compound & method & superconducting temperature [K] \\
\hline
HgBa2CuO4.5 & experiment & 94 \\
TlBa2Ca2Cu3O9 (Tl-1223, highest reported, nominal oxygen content) & experiment & 133 \\
Cr3Ru (Pm-3n, A15, annealed) & experiment & 3.3 \\
Tl (film, highest value, enhanced by optimised thin-film deposition) & experiment & 2.6 \\
Nb3Sn (film, A-15, saturated value after heavy 2 MeV 4He irradiation damage) & experiment & 2.95 \\
Nb3Ge (Pm-3n, A15, splat cooled, rather disordered) & experiment & 17 \\
YBa2(Cu0.92Fe0.08)3O7 (oxygen-loaded, oxygen content nominal (7-x, x not stated)) & experiment & 34 \\
Mo0.4Re0.6 (P42/mnm, sigma (D8b), approximate value) & experiment & 8.4 \\
Nb3Rh (Pm-3n, A15) & experiment & 2.5 \\
Re (hexagonal) & experiment & 1.7 \\
La0.72Al0.28 (amorphous, splat-cooled glass) & experiment & 3.101 \\
Bi2Sr2Ca2Cu3O10 (2223) & experiment & 108 \\
RbSm2Fe4As4O2 (I4/mmm, 12442) & experiment & 36 \\
Tl1.17Ca0.83Ba2Cu2O6.75 (1212) & experiment & 103 \\
NbN (highest measured, approximate) & experiment & 17.3 \\
La7Ni3 (P63mc, Th7Fe3 type) & experiment & 2.4 \\